In the laboratory, KAgTeS3 (α) shows a melting point of 334 °C. In the laboratory, Zn(NO3)2(H2O)6 shows a melting point of 36 °C. In the laboratory, ZnSeO3 shows a melting point of 621 °C. According to lab measurements, Al (cubic) has a melting point of 660 °C. According to lab measurements, Ca3Sb2 has a melting point of 1350 °C. In the laboratory, HBO2 (cubic (HBO2 I)) shows a melting point of 236 °C. In the laboratory, Pt2Ta (congruent) shows a melting point of 2245 °C. In the laboratory, CeB4 shows a melting point of 2380 °C.